Measured properties

## KAl4(AsO4)3(OH)4(H2O)6.5 (alumopharmacosiderite, calculated from X-ray cell)
Experimental results
density: 2.7 g/cm³

## Cu5Se4 (athabascaite, calculated from X-ray cell)
Experimental results
density: 6.6 g/cm³

## SrTiO3 (perovskite)
Experimental results
density: 5.1 g/cm³

## W2C (hexagonal L'3)
Experimental results
density: 17 g/cm³

## CuS2 (Pa-3, pyrite type)
Experimental results
density: 4.2 g/cm³

## Ru (given as specific gravity, 293 K)
Experimental results
density: 12 g/cm³

## ThO2 (thorianite, specific gravity of mineral)
Experimental results
density: 9.7 g/cm³

## Pb (cubic, 240 K)
Experimental results
density: 11 g/cm³

## Na2BeSi2O6 (chkalovite, specific gravity of mineral)
Experimental results
density: 2.7 g/cm³

## S (mineral, from specific gravity)
Experimental results
density: 2.1 g/cm³

## Sr5Al5Si21O2N35 (orthorhombic, calculated from lattice parameters)
Experimental results
density: 3.5 g/cm³

## CaSO4(H2O)2 (powder, gypsum, pigment, printed as specific gravity)
Experimental results
density: 2.4 g/cm³

## Zn (hexagonal, 670 K)
Experimental results
density: 6.9 g/cm³

## MoSe2
Experimental results
density: 6.9 g/cm³

## Ca3Al2Si3O12 (grossular, given as specific gravity)
Experimental results
density: 3.6 g/cm³

## SiO2 (amorphous, film, CVD from SiH4 + O2 at 450 C, contains H)
Experimental results
density: 2.1 g/cm³

## Sr(Cr0.5Ta0.5)O3 (perovskite-type)
Experimental results
density: 6.8 g/cm³

## NiO (fcc)
Experimental results
density: 6.7 g/cm³

## PrSmPbSi2S8 (trigonal, calculated from lattice parameters)
Experimental results
density: 4.4 g/cm³

## Fe2O3 (hematite (alpha))
Experimental results
density: 5.3 g/cm³

## P4S7 (290 K)
Experimental results
density: 2.2 g/cm³

## La0.66Er2.34Ge1.28S7 (hexagonal, calculated from X-ray cell)
Experimental results
density: 5.6 g/cm³

## Be (polycrystal, O-30H grade, slight BeO content)
Experimental results
density: 1.9 g/cm³

## Ca2MgAl2BSi4O15(OH) (P-1, magnesioaxinite)
Experimental results
density: 3.2 g/cm³